Experimental results

FeAl2O4 (Fd-3m, spinel, 298 K) | experimental | heat capacity 128 J/(mol K)
MgCa(SiO3)2 (mean over range, 273 to 373 K) | experimental | heat capacity 174 J/(mol K)
SiC (ceramic, engineering ceramic, density 3100 kg/m3, 298 K) | experimental | heat capacity 26.8 J/(mol K)
SiC (beta, 298 K) | experimental | heat capacity 26.9 J/(mol K)